Q: What melting point has been measured for CsSnCl3?
A: 370 °C.

Q: What melting point has been measured for Cu2CdGeS4 (incongruent, peritectic)?
A: 1009 °C.

Task: give the experimental result for Er4Si3O12.
Answer: melting point 1900 °C

Task: give the experimental result for NdSnTe2 (incongruent).
Answer: melting point 860 °C